Laboratory data

Mg (chemical diffusion, for He, 673 to 848 K) | experimental | activation energy of diffusion 36 kcal/mol
Bi2Te3 (C33, for Ag, in the basal plane, 373 to 773 K) | experimental | activation energy of diffusion 9.7 kcal/mol
Au0.51Cd0.49 (for Cd, 713 to 823 K) | experimental | activation energy of diffusion 31 kcal/mol
Cu (for Ag) | experimental | activation energy of diffusion 47 kcal/mol
Fe0.9Ni0.1 (for Fe, 1223 to 1473 K) | experimental | activation energy of diffusion 67 kcal/mol
Ag (Fm-3m, fcc, for Au) | experimental | activation energy of diffusion 46 kcal/mol
Y (for Y) | experimental | activation energy of diffusion 61 kcal/mol
Sn (bct, for Sn, along c) | experimental | activation energy of diffusion 26 kcal/mol
Ti (polycrystal, β, first of two listed Arrhenius terms, for Sn, 1223 to 1873 K) | experimental | activation energy of diffusion 32 kcal/mol
BeO (for Be, 2033 to 2273 K) | experimental | activation energy of diffusion 64 kcal/mol
Ni (for Ni) | experimental | activation energy of diffusion 67 kcal/mol
Ag (fcc, for Ag) | experimental | activation energy of diffusion 45 kcal/mol